Experimental results

compound & method & unit cell \\
\hline
PbSO4 (anglesite, orthorhombic) & experiment & b = 8.482 Å \\
CdO (cubic) & experiment & a = 4.68 Å \\
FeGe2 (I4/mcm, CuAl2 type) & experiment & a = 5.911 Å, c = 4.951 Å \\
CaSe (Fm-3m, rocksalt) & experiment & a = 5.91 Å \\